Measured properties

Na2H2P2O7 (at 589 nm, anisotropic crystal) by measurement -> refractive index 1.5